formula	exciton binding energy (measured) [meV]
C (Fd-3m, diamond, exciton Rydberg)	80
AlSb (F-43m, zincblende)	10
Si (free exciton, low temperature)	14
ZnO	59.8